Reported measurements

formula, source, magnetic order
KMnCl3 (tetragonal), experimental, antiferromagnetic
Fe0.9V0.1 (bcc), experimental, ferromagnetic
MnCrF5 (C2/c), experimental, antiferromagnetic
"MnV2O4 (tetragonal distorted spinel, non-coplanar, low-temperature phase)", experimental, ferrimagnetic
GdCo5, experimental, ferrimagnetic
"MnCO3 (R-3c, canted, weak ferromagnetism)", experimental, antiferromagnetic
"Pb3Fe2WO9 (perovskite, coexists with ferroelectricity)", experimental, antiferromagnetic
"BaCoO3 (hexagonal perovskite, modulated structure of ferromagnetic chains)", experimental, antiferromagnetic
Li2CuO2 (powder), experimental, antiferromagnetic
GdIn, experimental, antiferromagnetic
MnIr, experimental, antiferromagnetic
Fe3O4 (cubic ferrite), experimental, ferrimagnetic
"Pd2MnGe (Fm-3m, L21)", experimental, ferromagnetic
CeRu2(Si0.82Ge0.18)2, experimental, antiferromagnetic
LaCu3Fe4O12 (perovskite), experimental, antiferromagnetic
"Fe0.675Al0.325 (Im-3m, A2, mechanically crushed, disordered, 298 K)", experimental, ferromagnetic